| formula | work function [eV], measured |
|---|---|
| Au (film, cleaned by Ar ion bombardment) | 5.4 |
| Sb (approximate) | 4.56 |
| Pd (electrocatalyst sample) | 5.19 |
| WSe2 ((0001) face, n-type, cleaved in UHV) | 4 |
| Nb (bcc) | 4.3 |
| Mo (Richardson-Dushman fit) | 4.3 |
| U (P42/mnm, β) | 3.52 |
| W ((110) face, approximate effective value, recrystallized wire) | 5.14 |
| Zr (α) | 4.05 |
| GaSb (cubic, 300 K) | 4.76 |
| Mo (zero-temperature intercept of linear fit in T) | 4.55 |
| Si ((100) face, n+-doped, clean 2x1 reconstructed surface, Fermi level pinned at midgap) | 4.7 |
| Ta (Richardson plot value, not corrected for temperature dependence, 1200 to 2000 K) | 4.19 |
| Ni ((111) face) | 5.2 |
| Zr (Richardson plot, A = 330 A/cm2/K2) | 4.13 |
| W ((111) face) | 4.39 |
| C (graphite) | 4.81 |
| Fe (Im-3m, bcc) | 4.48 |
| LaB6 ((111) face, effective work function, B/La 6 to 7, 1700 K) | 3.35 |
| Ca | 2.96 |
| Te (thermal work function) | 4.73 |
| C (monolayer, graphene, monolayer graphene on 6H-SiC(0001), literature reference value) | 4.55 |
| Zr0.8U0.2C (apparent (Richardson) work function, fused sample, below 1610 K) | 3.53 |
| Ir (fcc, region (531) to (731)) | 4.9 |